Values from experiment

GaAs ((110) face) | experimental | ionisation energy 5.49 eV
SnO2 (film, 5% Mg-doped, spin-coated) | experimental | ionisation energy 8.45 eV
GaAs ((001) face, 4x6 reconstruction, work function plus Fermi level position) | experimental | ionisation energy 5.68 eV
CdSe (P63mc, wurtzite) | experimental | ionisation energy 6.62 eV
CdTe | experimental | ionisation energy 5.78 eV
Cs3Cu2I5 (Pnma) | experimental | ionisation energy 6.46 eV
BaO (film, on nickel base) | experimental | ionisation energy 5 eV
Bi2Te3 | experimental | ionisation energy 5.3 eV
CdTe | experimental | ionisation energy 5.9 eV
InP ((110) face, 1x1 surface) | experimental | ionisation energy 5.77 eV
Na3Sb (film, photoelectric threshold energy) | experimental | ionisation energy 3.1 eV
Si ((001) face, clean 2x1 reconstructed surface) | experimental | ionisation energy 5.3 eV
CuSCN | experimental | ionisation energy 5.3 eV
Si ((111) face, cleaved 2x1 surface, from work function plus Fermi level position) | experimental | ionisation energy 5.15 eV
GaAs (vacuum-cleaved surface) | experimental | ionisation energy 5.47 eV
GaAs ((110) face, cleaved surface) | experimental | ionisation energy 5.4 eV
GaAs ((100) face, c(4x4) reconstruction) | experimental | ionisation energy 5.34 eV
KCl | experimental | ionisation energy 8.72 eV
CdS | experimental | ionisation energy 7.21 eV
BiSI (approximate, BiOI contamination on sample surface) | experimental | ionisation energy 6.1 eV
GaAs ((111) face, Ga-terminated face, ion bombarded and annealed) | experimental | ionisation energy 4.83 eV
NaI | experimental | ionisation energy 7.3 eV
Rb3Sb (film, photoelectric threshold energy) | experimental | ionisation energy 2.2 eV
In2O3 (film, printed 2D film) | experimental | ionisation energy 6.03 eV